Measurements on UO2 (fluorite, from oxygen diffusion in hyperstoichiometric UO2+x, for O) yield an interstitial migration energy of 23.8 kcal/mol.